Measured properties

| composition | unit cell, lab-measured |
|---|---|
| MnCl2(H2O)4 (α, P21/n setting, 298 K) | b = 9.55 Å |
| Mo2GaC (211 MAX phase) | a = 3.01 Å, c = 13.18 Å |
| GdFeAsO (P4/nmm, ZrCuSiAs type) | a = 3.921 Å, c = 8.468 Å |
| Pb5(VO4)3Cl (P63/m, vanadinite) | a = 10.317 Å, c = 7.338 Å |
| Mg0.75Mn0.25Fe2O4 (Fd-3m, spinel) | a = 8.424 Å |
| LiBH4 (orthorhombic, 298 K) | c = 6.819 Å |
| Ag2Te (cubic, form I, 1098 K) | a = 5.29 Å |
| Ge8Sb2Te11 (cubic) | a = 5.95 Å |